Q: What unit cell has been measured for CsN3 (II, cubic, 414 K)?
A: a = 4.53 Å.

Task: give the experimental result for Ir3Si2 (B8).
Answer: unit cell a = 3.96 Å, c = 5.12 Å

Task: give the experimental result for Ti2AlC (powder, MAX phase).
Answer: unit cell c = 13.6 Å

Q: What unit cell has been measured for Na2CuInF7 (orthorhombic weberite type, Pmnb, 298 K)?
A: a = 7.318 Å, b = 10.602 Å, c = 7.712 Å.